Measured properties

Measurements on GaAs (film, (001) face, c(4x4) reconstruction, Fermi level 0.73 eV above valence band) yield an ionisation energy of 5.58 eV.

By experiment, one obtains for AlSb an ionisation energy of 5.2 eV.